Measured properties

Al2O3 (film, oxide grown by ALD, with Ge, Al2O3's edge is higher) by measurement -> size of the conduction band offset 2.1 eV
Al2O3 (film, with Si, Al2O3's edge is higher) by measurement -> size of the conduction band offset 2.8 eV
TiO2 (film, oxidised Ti film, with Al0.33Ga0.67N, Al0.33Ga0.67N's edge is higher) by measurement -> size of the conduction band offset 1.1 eV
InP ((110) face, amorphous Si overlayer, with Si) by measurement -> size of the conduction band offset 0.41 eV
AlN (film, MBE film, with GaN, AlN's edge is higher) by measurement -> size of the conduction band offset 1.4 eV
SiO2 (amorphous, with Si) by measurement -> size of the conduction band offset 3.1 eV
GeO2 (with Ge, GeO2's edge is higher) by measurement -> size of the conduction band offset 0.6 eV
GaAs ((001) face, ZnSe on GaAs(001), Zn-rich interface, with ZnSe) by measurement -> size of the conduction band offset 0.26 eV
Si (amorphous, film, a-Si/a-Ge, from optical gaps and measured zero valence offset, with Ge, Si's edge is higher) by measurement -> size of the conduction band offset 0.5 eV
SiO2 (amorphous, film, oxide thermally grown on polished monocrystalline Si, with Si, SiO2's edge is higher) by measurement -> size of the conduction band offset 3.2 eV
Al2O3 (film, sputtered 8 nm oxide on p-type Si, with Si, Al2O3's edge is higher) by measurement -> size of the conduction band offset 2.8 eV
CdSe (amorphous Si on cleaved CdSe, staggered gaps, with Si) by measurement -> size of the conduction band offset 0.57 eV
GaAs (p+-GaAs on n-4H-SiC, surface-activated bonding, annealed at 300 °C, with SiC, 298 K) by measurement -> size of the conduction band offset 0.16 eV
Si ((111) face, MBE-grown Si/GaP(111) heterojunction, with GaP) by measurement -> size of the conduction band offset 0.1 eV
In0.52Al0.48As (with In0.53Ga0.47As, In0.52Al0.48As's edge is higher, 298 K) by measurement -> size of the conduction band offset 0.5 eV